formula, source, bond length [Å]
"LiMnAs (P4/nmm, LiMnP type, for Mn-Mn)", experimental, 3.01